Experiments find that InF3 (hexagonal axes of rhombohedral cell) has a unit cell of a = 5.4 Å, c = 14.4 Å.
Experiments find that Ba3Zn0.6Co0.4NbTaO9 (ceramic, perovskite) has a unit cell of a = 5.781 Å, c = 7.087 Å.
Experiments find that Ir2Si (Co2Si type, orthorhombic) has a unit cell of a = 7.615 Å, b = 5.284 Å, c = 3.98 Å.
Experiment gives Co0.2Cd0.8Fe2O4 (Fd-3m, ceramic, cubic spinel, 298 K) a unit cell of a = 8.61 Å.
Experiments find that Ag2Ge(S2O7)3 (153 K) has a unit cell of a = 16.169 Å, c = 10.318 Å.
Experiment gives Cs2PdCl4 (P4/mmm, tetragonal) a unit cell of a = 7.53 Å, c = 4.65 Å.
Experiments find that Bi7CuPb3S10Se4 (nordströmite) has a unit cell of a = 17.97 Å, b = 4.11 Å, c = 17.62 Å.
Experiment gives Hg2Cl2 (I4/mmm) a unit cell of a = 4.48 Å, c = 10.906 Å.
Experiments find that TlBa2Ca2Cu3O9 has a unit cell of a = 3.84 Å, c = 15.88 Å.
Experiment gives MgFe2O4 (Fd-3m, polycrystal, spinel, slowly cooled) a unit cell of a = 8.356 Å.
Experiments find that Nb0.66Hf0.34 (cubic, annealed at 1000 C and quenched) has a unit cell of a = 3.36 Å.
Experiments find that FeBO3 (R-3c, powder, calcite type, 873 K) has a unit cell of a = 4.669 Å, c = 14.654 Å.
Experiment gives Mg3Sb2 (P-3m1, α) a unit cell of a = 4.568 Å, c = 7.229 Å.
Experiment gives PtMnSb (F-43m, C1_b half-Heusler, 298 K) a unit cell of a = 6.201 Å.
Experiments find that Ca(Yb0.5Ta0.5)O3 (perovskite, monoclinic) has a unit cell of a = 4.01 Å, b = 4 Å, c = 4.01 Å.
Experiment gives MgCO3 (R-3c, calcite type) a unit cell of a = 4.637 Å, c = 15.023 Å.
Experiment gives ZnSO4 a unit cell of b = 6.73 Å.
Experiments find that UB2 (P6/mmm, C32, U-rich) has a unit cell of a = 3.134 Å, c = 3.986 Å.
Experiment gives NdOs4B4 (P42/n, NdCo4B4 type) a unit cell of a = 7.552 Å, c = 4.003 Å.
Experiments find that RhNiAs (zaccariniite) has a unit cell of a = 3.55 Å.
Experiments find that Ti2SC (211 MAX phase) has a unit cell of a = 3.216 Å, c = 11.22 Å.
Experiments find that Tl2Mo6Te6 (P63/m) has a unit cell of c = 4.594 Å.
Experiment gives Pa (α, body-centred tetragonal) a unit cell of a = 3.931 Å, c = 3.236 Å.
Experiment gives K3(H3O)(UO2)4(SeO4)6(H2O)9 a unit cell of a = 12.001 Å, b = 13.613 Å, c = 13.753 Å.
Experiment gives Mg2Al4SiO10 (sapphirine-2M) a unit cell of a = 9.814 Å, b = 14.438 Å, c = 9.957 Å.
Experiment gives PbFe12O19 (P63/mmc, magnetoplumbite) a unit cell of a = 5.889 Å, c = 23.11 Å.
Experiment gives ZrO2 (powder, monoclinic, spray-dried powder also containing free Y2O3) a unit cell of b = 5.195 Å.
Experiment gives LaBa2Cu3O7.06 (orthorhombic, 10 K) a unit cell of a = 3.903 Å, b = 3.92 Å, c = 11.735 Å.
Experiment gives Ba2Al4(CO3)4(OH)8(H2O)3 (dresserite) a unit cell of a = 9.27 Å, b = 16.83 Å, c = 5.63 Å.
Experiment gives In4Te3 (In4Se3 type, orthorhombic) a unit cell of a = 15.63 Å, b = 12.756 Å, c = 4.441 Å.
Experiment gives Mn1.90Cr0.10Sb (P4/nmm, Cu2Sb type, ferrimagnetic state at exchange inversion temperature, 309 K) a unit cell of c = 6.531 Å.
Experiment gives CdB4O7 (powder) a unit cell of a = 14.176 Å, b = 8.229 Å, c = 8.704 Å.